Values from experiment

By experiment, one obtains for Re (hexagonal close-packed, 298.16 K) a standard entropy of 8.9 cal/(mol K). Measurements on Tl (Solid I, 298 K) yield a standard entropy of 15 cal/(mol K). Measurements on PuO2 (298 K) yield a standard entropy of 16 cal/(mol K). Measurements on Pb (298 K) yield a standard entropy of 16 cal/(mol K). By experiment, one obtains for MgTiO3 (Cr2O3 type, 298 K) a standard entropy of 18 cal/(mol K). By experiment, one obtains for ZnSeO3(H2O)1 (298 K) a standard entropy of 39 cal/(mol K). By experiment, one obtains for Cd3As2 (298 K) a standard entropy of 50 cal/(mol K). By experiment, one obtains for SnO (298 K) a standard entropy of 14 cal/(mol K).